Measured properties

Re (at STP) was studied experimentally, and its density equals 21.1 g/cm³.